Fe3O4 (magnetite, A site, for Fe, 300 K) by measurement -> hyperfine field 491 kOe
Fe3O4 (orthorhombic low-temperature, Fe2+ on B sites, for Fe, 85 K) by measurement -> hyperfine field 470 kOe
Mn2Sn (approximate, from approximate frequency, for Mn, 82 K) by measurement -> hyperfine field 237 kOe
Ho2Fe17N2.6 (18h site average, for Fe, 85 K) by measurement -> hyperfine field 344 kOe
GdFe2 (Fd-3m, polycrystal, MgCu2 type, Fe site 1, easy direction [110], for Fe, 78 K) by measurement -> hyperfine field 238 kOe
FeOOH (powder, goethite, natural, in sedimentary rock, possibly Al/Ti substituted, for Fe, 78 K) by measurement -> hyperfine field 492 kOe
EuZn2 (for Eu, 4.2 K) by measurement -> hyperfine field 238 kOe
Fe2O3 (R-3c, powder, hematite, natural mineral in iron ore, for Fe, 80 K) by measurement -> hyperfine field 535 kOe
Fe2O3 (powder, maghemite, A (tetrahedral) site, for Fe, 300 K) by measurement -> hyperfine field 501 kOe
Fe (dilute implanted impurity, substitutional site (129Te source), for I) by measurement -> hyperfine field 1150 kOe
Fe2O3 (hematite, natural mineral in paleosol topsoil, for Fe, 85 K) by measurement -> hyperfine field 520 kOe
Fe5C2 (first of three Fe sites, for Fe, 298 K) by measurement -> hyperfine field 222 kOe
GdFe2 (amorphous, average over Fe sites, for Fe, 5 K) by measurement -> hyperfine field 248 kOe
Fe5Sn3 (P63/mmc, B8_2 type, sextet with 54% relative intensity, for Fe, 298 K) by measurement -> hyperfine field 185 kOe
SnFe0.4Mo6S8 (Chevrel phase, approximate; magnetically ordered Fe fraction, some Fe still paramagnetic, for Fe, 4.4 K) by measurement -> hyperfine field 30 kOe
Fe (α, foil, no external field, for Fe, 298 K) by measurement -> hyperfine field 330 kOe